Laboratory data

formula, source, Néel temperature [K]
Mn3ZnN (perovskite), experimental, 191
Ce2Sn5 (Ce2Sn5 type), experimental, 2.9
DyOs2Si2, experimental, 23
"USb (Fm-3m, NaCl type)", experimental, 230
"TbPO4 (I41/amd, zircon)", experimental, 2.17
"Cr2O3 (R-3c, corundum, from 111Cd probe)", experimental, 307
"GdCu (Pm-3m, CsCl)", experimental, 140
NaCrO2, experimental, 45
"Sr2CoOsO6 (double perovskite, upper of two magnetic transitions; second at 70 K)", experimental, 108
Mn2.85Ga1.15, experimental, 460
"CuO (C2/c, monoclinic)", experimental, 230
Mn3Pt (atomically disordered), experimental, 310
"Fe78Mn22 (P63/mmc, ε (hcp), nearly composition independent, 10-28 at.% Mn)", experimental, 230
FeS (stoichiometric), experimental, 600
U2Ni2SnH2.4, experimental, 68
"CsMnF4(H2O)2 (canted antiferromagnet, weak ferromagnetism)", experimental, 1.55
"La2CuO4.005 (approximate, air annealed, oxygen excess 0.005)", experimental, 250
"NdVO3 (distorted perovskite, V sublattice, onset of weak ferromagnetism)", experimental, 139
Tb (onset of helimagnetic order), experimental, 228.1
FeCl2(H2O)2 (C2/m), experimental, 21.5
DyNi2B2C (approximate), experimental, 10.5
DyFeO3 (Fe sublattice ordering), experimental, 647
"CeCoGe2.25Si0.75 (I4mm, BaNiSn3 type)", experimental, 6
Eu3In2P4 (possibly canted; saturates at about 1 T), experimental, 14.5